Measured properties

compound & method & density [g/cm³] \\
\hline
Na4SnS4 (tetragonal, second modification, calculated from X-ray cell) & experiment & 2.6 \\